Experimental results

formula	Néel temperature (measured) [K]
La2CuO4 (approximate)	300
Bi0.1Ca0.9MnO3	114
Nd (α, cubic sites)	7.5
URu2Si2 (spin-density-wave transition)	17
CeP	9
TmCrO3 (lower transition, approximate)	4
Pr0.5Sr0.5MnO3 (approximate, first-order ferromagnetic to antiferromagnetic transition, at 100 Oe)	135
Mn3GaN0.5 (perovskite, on heating, first-order transition)	544
PrBa2Cu3O7 (Pr sublattice ordering, approximate, for Pr)	17
Mn (approximate value)	100
MnS	152
CsNiCl3	4.9
V2O3 (first-order metal-insulator and structural transition)	160
Ca2RuO4 (Pbca, B-centered mode, minority in stoichiometric compound)	150
CeOs2Al10 (Cmcm, polycrystal, YbFe2Al10 type, unusual transition T0 to antiferromagnetic order)	28.5
Ce(Os0.5Fe0.5)2Al10 (Cmcm, polycrystal, YbFe2Al10 type, transition T0, continuous with antiferromagnetic CeOs2Al10)	20